Experimental results

Experiments find that Te (hexagonal) has a melting point of 724 K.